Values from experiment

CsIBr2 (orthorhombic) | experimental | unit cell a = 6.57 Å, b = 9.18 Å, c = 10.66 Å
Pa (Im-3m, β, bcc, high-temperature phase, stable 1170-1575 °C) | experimental | unit cell a = 3.81 Å